Experiments find that Pr2(SO4)3 (Curie-Weiss fit above liquid nitrogen temperature, to 374 K) has a Curie-Weiss temperature of -45 K.
Experiment gives PrFe4As12 (Im-3, filled skutterudite, Curie-Weiss fit 100-300 K) a Curie-Weiss temperature of 4.1 K.
Experiments find that MnCO3 (R-3c, trigonal) has a Curie-Weiss temperature of -64 K.
Experiment gives CoCl2(H2O)6 a Curie-Weiss temperature of -3.3 K.